Reported measurements

Task: give the experimental result for CaCrO4.
Answer: melting point 1230 °C

Q: What melting point has been measured for Sc2O3 (freezing point)?
A: 2400 °C.

Q: What melting point has been measured for KPO3?
A: 823 °C.

Q: What melting point has been measured for Bi2S3 (Pnma)?
A: 727 °C.

Q: What melting point has been measured for ErI3?
A: 1020 °C.

Q: What melting point has been measured for Se (hexagonal)?
A: 221 °C.

Q: What melting point has been measured for Mn3O4?
A: 1570 °C.

Q: What melting point has been measured for K2HgI4?
A: 173 °C.